Measured properties

formula	elastic constant C11 (experimental) [GPa]
TlCl (cubic, 298 K)	40.15
CaCO3 (R-3c, calcite)	144
NH4H2PO4 (KDP type)	68.77
GaAs (298 K)	122.1
KBr (fcc, isothermal, converted from adiabatic, 300 K)	33.57
SiO2 (quartz)	86.487
Mg2SiO4 (olivine (forsterite))	324
Mo (bcc)	465